Experimental results

compound	Vickers hardness (measured) [GPa]
Al2O3 (sapphire, synthetic sapphire, in the basal plane)	15.6
MgO (100 gm load, approximate average over grain sizes, 298 K)	9.5
Zr0.92Y0.16O2.08 (ceramic, cubic, 10 N load, 8 mol% Y2O3 stabilized, about 5 um grains)	13.9